[lab-measured] Mg2SiO4 (wadsleyite (β)): elastic constant C22 = 367.74 GPa
[lab-measured] LiNbO3 (trigonal 3m, 298 K): elastic constant C22 = 203 GPa
[lab-measured] Mg2SiO4 (forsterite, 298 K): elastic constant C22 = 199.8 GPa